By experiment, one obtains for MgAl2O4 (at 589 nm, spinel) a refractive index of 1.7.

Measurements on KH2PO4 (at 546.1 nm, in the basal plane) yield a refractive index of 1.5.

Measurements on LiNbO3 (at 3390 nm, trigonal, in the basal plane) yield a refractive index of 2.1.

Measurements on CaF2 (infrared window data) yield a refractive index of 1.4.